## Os (293 to 373 K)
Experimental results
heat capacity: 24.9 J/(mol K)

## Ta (bcc)
Experimental results
heat capacity: 27.7 J/(mol K)

## TiB2 (zone-refined, 295.4 K)
Experimental results
heat capacity: 43.86 J/(mol K)

## Ni (298 K)
Experimental results
heat capacity: 26.12 J/(mol K)

## C (diamond, 298.15 K)
Experimental results
heat capacity: 6.1149 J/(mol K)

## Si (mean value, 99.2% Si, 273 to 373 K)
Experimental results
heat capacity: 21.3 J/(mol K)

## Cu2GeSe3 (tetragonal, 300 K)
Experimental results
heat capacity: 148 J/(mol K)

## NbC0.97 (disordered carbon vacancies, 298.18 K)
Experimental results
heat capacity: 36.36 J/(mol K)

## P2S5
Experimental results
heat capacity: 148 J/(mol K)

## As (291 K)
Experimental results
heat capacity: 24.67 J/(mol K)

## Ce
Experimental results
heat capacity: 29.9 J/(mol K)

## AlN (ceramic, hot-pressed, 298 K)
Experimental results
heat capacity: 30.4 J/(mol K)

## BN (300 K)
Experimental results
heat capacity: 19.85 J/(mol K)

## TiO2 (P42/mnm, rutile, 300 K)
Experimental results
heat capacity: 55.29 J/(mol K)

## Cu (99.9% pure, 273 to 373 K)
Experimental results
heat capacity: 24.7 J/(mol K)

## Sb (mean specific heat)
Experimental results
heat capacity: 25.6 J/(mol K)

## Cr (mean over 0-100 C, 273 to 373 K)
Experimental results
heat capacity: 23.5 J/(mol K)

## Au (300 K)
Experimental results
heat capacity: 25.39 J/(mol K)

## MgB2 (corrected for impurities, 298.81 K)
Experimental results
heat capacity: 48.09 J/(mol K)

## Li2SO4 (P21/c, alpha, 298.15 K)
Experimental results
heat capacity: 117.61 J/(mol K)

## HfO2
Experimental results
heat capacity: 60.27 J/(mol K)

## GaS (P63/mmc, 298.15 K)
Experimental results
heat capacity: 46 J/(mol K)

## CdSiO3 (monoclinic)
Experimental results
heat capacity: 88.6 J/(mol K)

## FeCO3 (siderite, 298.15 K)
Experimental results
heat capacity: 82.44 J/(mol K)